## C (P63/mmc, graphite)
Experimental results
bulk plasmon energy: 27 eV

## Al (polycrystal, small q)
Experimental results
bulk plasmon energy: 15 eV

## Ga (crystalline)
Experimental results
bulk plasmon energy: 13.84 eV

## Si (50 keV electrons, about 1000 A thick crystal)
Experimental results
bulk plasmon energy: 16.9 eV